compound	standard entropy (experimental) [J/(mol K)]
BeCl2 (α, orthorhombic)	83
CaSiO3 (triclinic, 298 K)	82
NH4F (P63mc, wurtzite (B4), 298 K)	72
BeO (hexagonal)	14
NH4NO3 (orthorhombic, 298 K)	151
CaSiO3 (β, wollastonite, triclinic, 298 K)	82
OsO4 (monoclinic, 298 K)	134
Na2CO3(H2O)10 (includes residual entropy at 0 K, 298.15 K)	564.55